As measured, SeO2 (film, 3d, in thermal oxide layer on CuInSe2, for Se) is found to have a core-level binding energy of 59.4 eV.